{"formula": "C3S2", "source": "experimental", "melting point [K]": 274}
{"formula": "FeF2 (tetragonal)", "source": "experimental", "melting point [K]": 1380}
{"formula": "V2O5", "source": "experimental", "melting point [K]": 963}
{"formula": "KI", "source": "experimental", "melting point [K]": 959}
{"formula": "Sm(NO3)3(H2O)6 (congruent, melts in its water of hydration)", "source": "experimental", "melting point [K]": 341}
{"formula": "VS (hexagonal, column does not distinguish melting from decomposition)", "source": "experimental", "melting point [K]": 2170}
{"formula": "Nd2O3 (β)", "source": "experimental", "melting point [K]": 2480}
{"formula": "H3OClO4 (Pnma, orthorhombic)", "source": "experimental", "melting point [K]": 323}
{"formula": "Al3Fe", "source": "experimental", "melting point [K]": 1420}
{"formula": "CoSb2 (incongruent, peritectic)", "source": "experimental", "melting point [K]": 1190}
{"formula": "Ba8Ga16Sn30 (clathrate, approximate)", "source": "experimental", "melting point [K]": 750}
{"formula": "La (cI)", "source": "experimental", "melting point [K]": 1190}
{"formula": "Ta3B2 (tetragonal)", "source": "experimental", "melting point [K]": 2310}
{"formula": "Dy (hcp)", "source": "experimental", "melting point [K]": 1700}
{"formula": "U0.3Pu0.7C (solidus)", "source": "experimental", "melting point [K]": 2150}
{"formula": "MgO (Fm-3m, rock-salt (B1))", "source": "experimental", "melting point [K]": 3060}